## BaF2 (anion Frenkel pair, for F)
Measured results
Frenkel pair formation energy: 1.9 eV

## CdTe (singly charged vacancy and interstitial, for Cd, 973 to 1273 K)
Measured results
Frenkel pair formation energy: 1.04 eV

## SrF2 (for F)
Measured results
Frenkel pair formation energy: 2.3 eV

## BaF2 (Fm-3m, fluorite, anion Frenkel pair, for F)
Measured results
Frenkel pair formation energy: 1.9 eV

## AgCl
Measured results
Frenkel pair formation energy: 1.6 eV

## BaF2 (anion Frenkel defect, for F)
Measured results
Frenkel pair formation energy: 1.9 eV